Measurements on Mg2SiO4 (β, 298 K) yield a bulk modulus of 174 GPa. By experiment, one obtains for Li (average of several measurements, 150 K) a bulk modulus of 12.17 GPa. Measurements on Al (isothermal, commercial-purity Al 1060, 313 K) yield a bulk modulus of 73.32 GPa. By experiment, one obtains for NbC (initial value from lattice parameter compression, shock-based marker pressure scale) a bulk modulus of 307 GPa. Measurements on Os (quasi-hydrostatic, helium pressure medium) yield a bulk modulus of 395 GPa. By experiment, one obtains for Ca3Al2(SiO4)3 (Ia-3d, grossular garnet, isothermal, from adiabatic modulus, 1000 K) a bulk modulus of 152.3 GPa. Measurements on BaSO4 (orthorhombic, Reuss value from single-crystal elastic constants, 288 K) yield a bulk modulus of 52.9 GPa. Measurements on Al (polycrystal) yield a bulk modulus of 68.9 GPa. By experiment, one obtains for Bi (polycrystal) a bulk modulus of 31 GPa. By experiment, one obtains for Al2O3 (R-3c, corundum) a bulk modulus of 252.9 GPa. Measurements on CsI (from single-crystal elastic constants, 240 K) yield a bulk modulus of 12.7 GPa. Measurements on Mg2SiO4 (Pnma, olivine, 298 K) yield a bulk modulus of 129 GPa.